| composition | refractive index, lab-measured |
|---|---|
| KH2PO4 (at 546 nm, KDP, along c) | 1.5 |